Laboratory data

Mn3.25Ge (P63/mmc, Ni3Sn type) by measurement -> unit cell a = 5.35 Å
V7O13 (triclinic Magnéli phase, 298 K) by measurement -> unit cell a = 5.439 Å, b = 7.005 Å, c = 35.516 Å
Cr0.2Mn0.2Fe0.4Ni0.2 (polycrystal, fcc) by measurement -> unit cell a = 3.62 Å
Co2TiGa (Fm-3m, L2_1) by measurement -> unit cell a = 5.848 Å
Cu0.53Zn0.47 (Pm-3m, β', B2, 293 K) by measurement -> unit cell a = 2.954 Å
CuPtAsS2 (daomanite) by measurement -> unit cell a = 5.93 Å, b = 16.23 Å, c = 3.67 Å
Ni5As2 (hexagonal) by measurement -> unit cell a = 6.8 Å, c = 12.48 Å
HoRh1.2Sn3.9 (cubic, approximate composition) by measurement -> unit cell a = 13.75 Å
CrSi2 (P6222, C40) by measurement -> unit cell a = 4.42 Å, c = 6.35 Å
UCoAl (P-62m, Fe2P type, along c) by measurement -> unit cell c = 3.966 Å
La2PdGe6 (oS18) by measurement -> unit cell a = 4.212 Å, b = 4.11 Å, c = 22.265 Å
Ni11As8 (P41212, maucherite) by measurement -> unit cell a = 6.872 Å, c = 21.821 Å
BaAl1.4Li0.6O2.8F1.2 (hexagonal, 298 K) by measurement -> unit cell a = 10.44 Å, c = 8.77 Å
Zr (α) by measurement -> unit cell a = 3.24 Å, c = 5.155 Å
NaMg2Al(Al2Si2O10)(OH)2 (preiswerkite-2M1) by measurement -> unit cell a = 5.22 Å, b = 9.05 Å, c = 19.42 Å
MnV2O4 (Fd-3m, cubic spinel, 298 K) by measurement -> unit cell a = 8.518 Å
Y2Fe17C1.0 (P63/mmc, Th2Ni17 type) by measurement -> unit cell a = 8.54 Å, c = 8.35 Å
AlN by measurement -> unit cell a = 3.111 Å, c = 4.98 Å
CuH10(AsO4)4 by measurement -> unit cell a = 5.392 Å, b = 7.632 Å, c = 8.298 Å
AlAs (F-43m, zincblende, 77 K) by measurement -> unit cell a = 5.66 Å
Te (trigonal) by measurement -> unit cell c = 5.912 Å
Pa2O5 (tetragonal) by measurement -> unit cell a = 5.429 Å, c = 5.503 Å
YbO(OH) (powder, monoclinic) by measurement -> unit cell a = 5.87 Å, b = 3.58 Å, c = 4.27 Å
Rb3FeF6 (cubic) by measurement -> unit cell a = 8.88 Å